{"formula": "EuO", "source": "measured", "Curie temperature [K]": 71.5}
{"formula": "HoP", "source": "measured", "Curie temperature [K]": 5.5}
{"formula": "Tb0.95Y0.05Co3B2 (extrapolated from figure)", "source": "measured", "Curie temperature [K]": 28.5}
{"formula": "La2Mn2O7 (monoclinic)", "source": "measured", "Curie temperature [K]": 167}